Si (approximate, substrate under SiC film, 298 K) | experimental | zone-centre TO phonon 520 cm⁻¹
In0.53Ga0.47As (zincblende, InAs-type mode, grown on (111) InP, 298 K) | experimental | zone-centre TO phonon 226 cm⁻¹
SiC (P63mc, 2H, E1, 298 K) | experimental | zone-centre TO phonon 799 cm⁻¹
RbBr | experimental | zone-centre TO phonon 88 cm⁻¹
Cd0.5Zn0.5Te (CdTe-like mode, 300 K) | experimental | zone-centre TO phonon 152 cm⁻¹
InP (table mostly at 300 K) | experimental | zone-centre TO phonon 303 cm⁻¹
BP (cubic) | experimental | zone-centre TO phonon 800 cm⁻¹
GaN (P63mc, film, wurtzite, E1, zero-pressure value of linear fit) | experimental | zone-centre TO phonon 558 cm⁻¹
EuS (Fm-3m, cubic, 2 K) | experimental | zone-centre TO phonon 186 cm⁻¹
CdS (P63mc, wurtzite, A1) | experimental | zone-centre TO phonon 234 cm⁻¹
GaP (approximate, 430 nm particles with bulk-like spectrum) | experimental | zone-centre TO phonon 367 cm⁻¹
BaF2 | experimental | zone-centre TO phonon 186 cm⁻¹
GaN (P63mc, film, wurtzite, E1, 1 um layer on sapphire, 298 K) | experimental | zone-centre TO phonon 560 cm⁻¹
CuCl | experimental | zone-centre TO phonon 181 cm⁻¹
GaN | experimental | zone-centre TO phonon 533 cm⁻¹
GaSb | experimental | zone-centre TO phonon 228 cm⁻¹
NaF (Fm-3m, NaCl type) | experimental | zone-centre TO phonon 249 cm⁻¹
Si (Fd-3m, diamond cubic, triply degenerate F2g mode, approximate, 298 K) | experimental | zone-centre TO phonon 521 cm⁻¹
LiI (low temperature) | experimental | zone-centre TO phonon 152 cm⁻¹
MgO (1950 K) | experimental | zone-centre TO phonon 355 cm⁻¹
GaAs | experimental | zone-centre TO phonon 269 cm⁻¹
MgS (Fm-3m, NaCl type) | experimental | zone-centre TO phonon 237 cm⁻¹
MgO (Fm-3m, NaCl type) | experimental | zone-centre TO phonon 403 cm⁻¹
GaAs (disordered surface layer under alloyed Au/Te contact) | experimental | zone-centre TO phonon 269 cm⁻¹